The band gap of Tl2SiSe3 is approximately 2.1 eV.

Silver gallium diselenide is a semiconductor with a band gap of around 1.8 eV.